When U (Im-3m, polycrystal, γ, for Co, 1056 to 1262 K) is measured, the diffusion prefactor D0 is 0.000351 cm²/s.
When Si (low doping concentration, for P) is measured, the diffusion prefactor D0 is 3.85 cm²/s.
Researchers measured Ni (chemical diffusion, below 1 at% Mg, for Mg, 1323 to 1573 K) and found that its diffusion prefactor D0 is 0.44 cm²/s.
When Fe (γ, for C, 1073 to 1273 K) is measured, the diffusion prefactor D0 is 0.162 cm²/s.
Researchers measured Zr (α, for Zr, 937 to 1099 K) and found that its diffusion prefactor D0 is 0.9 cm²/s.
Researchers measured Cu0.795Sn0.205 (for Sn, 713 to 848 K) and found that its diffusion prefactor D0 is 2400 cm²/s.
Researchers measured Ni (for Ag, 1053 to 1326 K) and found that its diffusion prefactor D0 is 104 cm²/s.
Researchers measured Cu0.989Sn0.011 (polycrystal, for Cu, 1005 to 1145 K) and found that its diffusion prefactor D0 is 0.06 cm²/s.
When Ge (surface P concentration below intrinsic carrier density, for P, 873 to 1023 K) is measured, the diffusion prefactor D0 is 330 cm²/s.
When ZnO (ceramic, sintered pellets, in air, for Zn, 1223 to 1653 K) is measured, the diffusion prefactor D0 is 1.3 cm²/s.
Researchers measured NiO (for Fe, 1273 to 1473 K) and found that its diffusion prefactor D0 is 0.0022 cm²/s.
Researchers measured Ni (for He) and found that its diffusion prefactor D0 is 0.0063 cm²/s.
When Zr (polycrystal, β, high-temperature term of two-exponential fit, for Ce, 1153 to 1873 K) is measured, the diffusion prefactor D0 is 42.17 cm²/s.
When Fe (Fm-3m, γ, for Mn) is measured, the diffusion prefactor D0 is 0.57 cm²/s.
When Fe (α, for P, 932 to 1017 K) is measured, the diffusion prefactor D0 is 140000 cm²/s.
Researchers measured Si (for Li, 723 to 1273 K) and found that its diffusion prefactor D0 is 0.0094 cm²/s.
Researchers measured KCl (for I, 865 to 1009 K) and found that its diffusion prefactor D0 is 80 cm²/s.
Researchers measured Ag0.17Au0.83 (for Au, 903 to 1283 K) and found that its diffusion prefactor D0 is 0.12 cm²/s.
Researchers measured Ag0.92Au0.08 (for Ag, 927 to 1218 K) and found that its diffusion prefactor D0 is 0.52 cm²/s.
Researchers measured Ag (tracer, for Sn) and found that its diffusion prefactor D0 is 0.255 cm²/s.
Researchers measured Ni0.555Al0.445 (Pm-3m, B2, for Co, 1323 to 1623 K) and found that its diffusion prefactor D0 is 0.0072 cm²/s.
Researchers measured Ag (first term of two-exponential fit, for Ag, 550 to 1228 K) and found that its diffusion prefactor D0 is 0.055 cm²/s.
When V (polycrystal, for S, 1320 to 1520 K) is measured, the diffusion prefactor D0 is 0.031 cm²/s.
Researchers measured Co (high-temperature term of two-exponential fit, for Co, 923 to 1743 K) and found that its diffusion prefactor D0 is 40400 cm²/s.